Experimental results

Task: give the experimental result for GaAs (donor, Ga site, for Si).
Answer: defect level below the conduction band 5.8 meV

Task: give the experimental result for GaP (film, donor on P site, two-electron centre, both ionization energies taken equal, for O).
Answer: defect level below the conduction band 840 meV

Q: What defect level below the conduction band has been measured for Si (donor, Nd 7.5e16 cm-3, for As)?
A: 52.52 meV.

Q: What defect level below the conduction band has been measured for AlN (wurtzite, stable DX- state, approximate, for Si)?
A: 240 meV.

Q: What defect level below the conduction band has been measured for GaP (donor, Ga site, for Li, 2 K)?
A: 61 meV.

Task: give the experimental result for ZnO (film, donor, thermal activation energy, approximate, for Al).
Answer: defect level below the conduction band 65 meV

Task: give the experimental result for CdF2 (shallow donor, thermal ionization energy, extrapolated to zero impurity concentration, for Y).
Answer: defect level below the conduction band 110 meV

Task: give the experimental result for Si (donor, ground state, for P).
Answer: defect level below the conduction band 45.5 meV

Q: What defect level below the conduction band has been measured for Ge (D- state, binding of second electron to neutral donor, for P, 1 K)?
A: 1.2 meV.

Q: What defect level below the conduction band has been measured for Al0.25Ga0.75As (film, shallower oxygen-related electron trap, apparent emission activation energy, for O)?
A: 240 meV.

Q: What defect level below the conduction band has been measured for Si (double donor, first level, annealed 7.5 h, 1e15 cm-3 thermal donors, for oxygen thermal donor)?
A: 55 meV.

Q: What defect level below the conduction band has been measured for InSb (acceptor, for In interstitial-oxygen complex)?
A: 50 meV.

Q: What defect level below the conduction band has been measured for Hg0.69Cd0.31Te (donor, approximate, for Fe)?
A: 80 meV.

Q: What defect level below the conduction band has been measured for Si (D- state (0/-), second electron bound to neutral substitutional donor, zero magnetic field, for P)?
A: 1.7 meV.

Task: give the experimental result for Si (donor, optical ionisation energy, for As).
Answer: defect level below the conduction band 53.76 meV

Q: What defect level below the conduction band has been measured for CdTe (donor, Cl on Te site, halogen-compensated semi-insulating, for Cl)?
A: 27 meV.